The gap of CeRhSn is 0 eV, as it is metallic. Ca₃Ir₄Sn₁₃ has no gap: it is a metal. For MgSrSnSe₄, Eg = 1.8 eV. Eg(CdSnP₂) = 1.17 eV.